| compound | static permittivity, measured |
|---|---|
| Al2O3 (ceramic, hot-pressed, microwave radome material) | 10 |
| Ge (p-type, 20 ohm cm, at 61 GHz, 300 K) | 16.3 |
| BaTi4O9 (ceramic, orthorhombic, at microwave frequency, undoped, sintered 1300 C in O2) | 37 |
| Zr0.8Sn0.2TiO4 (ceramic, microwave, porosity below 0.1%) | 37 |